As measured, SiO2 (amorphous, pristine silica glass) is found to have a Young's modulus of 72 GPa.
As measured, C (Fd-3m, diamond) is found to have a Young's modulus of 1075 GPa.
As measured, Mo (at 273 or 293 K) is found to have a Young's modulus of 340 GPa.
As measured, ZrO2 is found to have a Young's modulus of 245.17 GPa.
As measured, Al (single crystal or bulk) is found to have a Young's modulus of 70 GPa.
As measured, ZnO (along c) is found to have a Young's modulus of 112.5 GPa.
TiB2 (polycrystal, purity > 98%, 1273 K) was studied experimentally, and its Young's modulus equals 534 GPa.
As measured, Ti3Sn0.2Al0.8C2 (polycrystal, 312 MAX phase, 298 K) is found to have a Young's modulus of 268 GPa.
Al (wrought/cast) was studied experimentally, and its Young's modulus equals 68 GPa.
TiB2 (ceramic, 6.0 um grains, 0.16 wt% Ni, density 4.56 g/cm3) was studied experimentally, and its Young's modulus equals 537 GPa.
As measured, Ca (fcc) is found to have a Young's modulus of 24.1 GPa.
Al2O3 (ceramic, 1273 K) was studied experimentally, and its Young's modulus equals 317 GPa.